| formula | unit cell, experimental |
|---|---|
| (SnSe)1.15(V1.22Se2)3 (film) | c = 24 Å |
| NaIO4 (I41/a, scheelite type) | a = 5.32 Å, c = 11.93 Å |